{"formula": "K7Th6F31 (R-3)", "source": "lab-measured", "unit cell": "a = 15.32 Å"}
{"formula": "Cr0.1Ni0.9 (Fm-3m, cubic)", "source": "lab-measured", "unit cell": "a = 3.54 Å"}
{"formula": "AuGa2 (Fm-3m, fluorite type (C1))", "source": "lab-measured", "unit cell": "a = 6.07 Å"}
{"formula": "Ba4Zn2Fe36O60 (U-type hexagonal ferrite)", "source": "lab-measured", "unit cell": "a = 5.88 Å, c = 113.2 Å"}
{"formula": "Eu1.87Ce0.13CuO4 (I4/mmm, powder, T' tetragonal, Ar-annealed, oxygen content nominal)", "source": "lab-measured", "unit cell": "a = 3.9 Å, c = 11.83 Å"}
{"formula": "MnSO4 (powder, α)", "source": "lab-measured", "unit cell": "c = 6.85 Å"}
{"formula": "BaH2 (C29)", "source": "lab-measured", "unit cell": "a = 6.8 Å, b = 7.84 Å, c = 4.17 Å"}
{"formula": "K2S4O6 (monoclinic)", "source": "lab-measured", "unit cell": "a = 22.05 Å, b = 7.99 Å, c = 10.09 Å"}